Laboratory data

| composition | electron mass [m_e], experimental |
|---|---|
| GaN (P63mc, film, 1e+19 carriers per cm³, α, n-type, Si-doped, carrier density from Hall effect, in the basal plane) | 0.24 |
| ZnSe (density-of-states, 298 K) | 0.16 |
| InSb (4.2e+17 carriers per cm³, n-type, heavily doped, at Fermi level) | 0.029 |
| Ge (n-type, transverse) | 0.082 |
| SnO2 (P42/mnm, rutile) | 0.24 |
| InAs (F-43m, sphalerite, 250 K) | 0.022 |
| Si (density-of-states, per valley, 300 K) | 0.32 |
| HgS (F-43m, zinc blende) | 0.05 |
| AlSb (zincblende, transverse) | 0.26 |
| InN (P63mc, wurtzite) | 0.04 |
| GaAs (at zone centre, band edge) | 0.07 |
| InSb (recommended value at helium temperatures) | 0.013 |
| CdS (low temperature, 1.25 to 4.2 K, transverse) | 0.17 |
| PbTe (Fm-3m, rock salt, transverse, 77 K) | 0.025 |
| GaAs (F-43m, zincblende, density-of-states, 300 K) | 0.067 |